formula	static permittivity (lab-measured)
TiO2 (P42/mnm, rutile, at 75 cm wavelength (400 MHz), in the basal plane)	89
SrLaGaO4 (ceramic, at microwave frequency)	20.3
Ba4Sm9.333Ti18O54 (ceramic, at microwave frequency)	81
AlN (extrapolated from 1-8 THz indices, along c, 298 K)	9.22